Reported measurements

By experiment, one obtains for Sb2O4 (cervantite) a unit cell of a = 4.79 Å, b = 5.43 Å, c = 11.73 Å.